Reported measurements

Researchers measured In and found that its bulk plasmon energy is 11.8 eV.